Measured properties

SiO2 (tridymite, well-ordered tridymite S, after H3PO4 treatment, mean over axes, 573 to 733 K) was studied experimentally, and its linear thermal expansion coefficient equals 37 10⁻⁶/K.
Ta (Im-3m, bcc, 1900 K) was studied experimentally, and its linear thermal expansion coefficient equals 8.49 10⁻⁶/K.
TiB2 (ceramic, hexagonal, indicative value, 298 to 1273 K) was studied experimentally, and its linear thermal expansion coefficient equals 7.7 10⁻⁶/K.
Ca0.5Ti2(PO4)3 (powder, NZP type, along a, 298 to 1273 K) was studied experimentally, and its linear thermal expansion coefficient equals 6.99 10⁻⁶/K.
As measured, Au (298 K) is found to have a linear thermal expansion coefficient of 14.3 10⁻⁶/K.
As measured, NdCoO3 (Pnma, ceramic, orthorhombic GdFeO3-type perovskite, average on heating in air, oxygen content 3-delta) is found to have a linear thermal expansion coefficient of 27.8 10⁻⁶/K.
Dy (300 K) was studied experimentally, and its linear thermal expansion coefficient equals 9.6 10⁻⁶/K.
Fe2B (approximate, from lattice parameters, boride layer, along c) was studied experimentally, and its linear thermal expansion coefficient equals 7 10⁻⁶/K.
RbCl (293 to 463 K) was studied experimentally, and its linear thermal expansion coefficient equals 38.13 10⁻⁶/K.
As measured, AlPO4 (AlPO-34, CHA-type, along c, 110 to 460 K) is found to have a linear thermal expansion coefficient of -5.54 10⁻⁶/K.
Al0.73Sc0.27N (P63mc, film, wurtzite, film on Mo/AlN/Si substrate, anomalous high-temperature branch, oxygen-containing atmosphere, along c, 973 to 1273 K) was studied experimentally, and its linear thermal expansion coefficient equals 13.7 10⁻⁶/K.
SrO (Fm-3m, rock salt, 293 to 593 K) was studied experimentally, and its linear thermal expansion coefficient equals 13.72 10⁻⁶/K.
As measured, Pu (Im-3m, polycrystal, ϵ, mean over phase range, on cooling) is found to have a linear thermal expansion coefficient of 25.6 10⁻⁶/K.
As measured, Be (P63/mmc, A3, along c) is found to have a linear thermal expansion coefficient of 11 10⁻⁶/K.
As measured, Ba8Ga16Ge30 (clathrate type I, n-type, 100 to 400 K) is found to have a linear thermal expansion coefficient of 13.15 10⁻⁶/K.
Mo (293 K) was studied experimentally, and its linear thermal expansion coefficient equals 5.32 10⁻⁶/K.